Measured properties

formula & method & unit cell \\
\hline
Y0.915Ni4.119B (P6/mmm, superstructure cell, a = 3a0, 298 K) & experiment & a = 14.91 Å \\